Rh (Fm-3m, fcc, 293 K) by measurement -> resistivity 4.511 μΩ cm
NiSi2 (approximate) by measurement -> resistivity 50 μΩ cm
Al (conductor-grade wire) by measurement -> resistivity 2.826 μΩ cm
Al (conductivity, rounded to one figure) by measurement -> resistivity 2.5 μΩ cm
Cu0.683Ni0.317 (70 wt% Cu, 273 K) by measurement -> resistivity 36.67 μΩ cm
Rh (293 K) by measurement -> resistivity 4.9 μΩ cm
Hf by measurement -> resistivity 33.08 μΩ cm
Ni (298 K) by measurement -> resistivity 6.844 μΩ cm
W (Im-3m, bcc, 298 K) by measurement -> resistivity 5.48 μΩ cm
Ca70Al29.2Au0.8 (amorphous, metallic glass) by measurement -> resistivity 290 μΩ cm
Ag0.397Pd0.603 (60 wt% Pd, 298 K) by measurement -> resistivity 42 μΩ cm
Yb (293 K) by measurement -> resistivity 29 μΩ cm
Ti (873 K) by measurement -> resistivity 140 μΩ cm
Mo0.666W0.334 (293 K) by measurement -> resistivity 9 μΩ cm
Pu (gamma, 573 K) by measurement -> resistivity 110 μΩ cm
ZrN (ceramic, sintered body, 293 K) by measurement -> resistivity 14 μΩ cm
Sc (average value, zone-refined bar, 295 K) by measurement -> resistivity 61 μΩ cm
Al (ideal part, residual resistivity subtracted, corrected for thermal expansion, 400 K) by measurement -> resistivity 3.875 μΩ cm
Ni0.499Co0.288Fe0.209Mn0.004 (composition converted from weight percent) by measurement -> resistivity 14.55 μΩ cm
Mg (673 K) by measurement -> resistivity 11.9 μΩ cm
Er (293 K) by measurement -> resistivity 80 μΩ cm
MoSi2 (293 K) by measurement -> resistivity 21 μΩ cm
Cd (293 K) by measurement -> resistivity 7 μΩ cm
Ru (200 K) by measurement -> resistivity 4.3 μΩ cm
Rh (fcc, 273 K) by measurement -> resistivity 4.55 μΩ cm
Zr63Rh37 (amorphous, film, 300 K) by measurement -> resistivity 182 μΩ cm
TaB2 (293 K) by measurement -> resistivity 37.4 μΩ cm
Pu (ideal, residual resistivity subtracted, 250 K) by measurement -> resistivity 145 μΩ cm
Mn (298 K) by measurement -> resistivity 170 μΩ cm
Au (electrical conductivity, 300 K) by measurement -> resistivity 2.27 μΩ cm
Zr (P63/mmc, hcp, 293 K) by measurement -> resistivity 42 μΩ cm
Ag (polycrystal, 100 K) by measurement -> resistivity 0.418 μΩ cm